Experimental results

## Ca4Al2O6Br2(H2O)8 (at 589 nm, hexagonal, in the basal plane)
Measured results
refractive index: 1.57

## Al4(SO4)(OH)10(H2O)10 (at 589 nm, paraluminite, greatest principal value)
Measured results
refractive index: 1.471

## Nb2O5 (film, at 600 nm)
Measured results
refractive index: 2.33

## Pb(UO2)(SiO4)(H2O) (at 589 nm, kasolite, greatest principal value)
Measured results
refractive index: 1.95

## Si (at 1550 nm, 293 K)
Measured results
refractive index: 3.4757

## MgAl2O4 (at 589 nm, spinel)
Measured results
refractive index: 1.74

## C (Fd-3m, at 1000 nm, diamond, wavelength given only as to 1 um, 300 K)
Measured results
refractive index: 2.4

## BaAl2(PO4)2(OH)2 (at 589 nm, jagowerite, least principal value)
Measured results
refractive index: 1.672

## MgAl2O4 (Fd-3m, at 589 nm, spinel, synthetic)
Measured results
refractive index: 1.723

## KBr (infrared window material)
Measured results
refractive index: 1.53

## CdS (P63mc, at 515 nm, wurtzite, along c)
Measured results
refractive index: 2.726

## Na2Si2O5 (at 589 nm, monoclinic, greatest principal value)
Measured results
refractive index: 1.515

## Ca(PO3)2 (tetragonal, anisotropic crystal)
Measured results
refractive index: 1.588

## Si (film, infrared, transparent range 1.1-10 um)
Measured results
refractive index: 3.5

## Y2Si2O7 (at 589 nm, middle principal value)
Measured results
refractive index: 1.738

## CaCO3 (R-3c, at 1682 nm, calcite, in the basal plane)
Measured results
refractive index: 1.6313

## MgAl2O4 (Fd-3m, at 589 nm, spinel)
Measured results
refractive index: 1.721

## CaSiO3 (P21, at 589 nm, parawollastonite, least principal value)
Measured results
refractive index: 1.618

## YAlO3 (laser crystal, along c)
Measured results
refractive index: 1.954

## Pb2O(CrO4) (C2/m, at 589 nm, phoenicochroite, greatest principal value)
Measured results
refractive index: 2.65

## Cs2Cd(SO4)2(H2O)6 (at 589 nm, monoclinic, least principal value)
Measured results
refractive index: 1.4975

## Sc2O3 (film, at 550 nm)
Measured results
refractive index: 1.89

## PbTe (film, infrared film material)
Measured results
refractive index: 5.1

## ZnSe (at 633 nm, cubic (-43m))
Measured results
refractive index: 2.6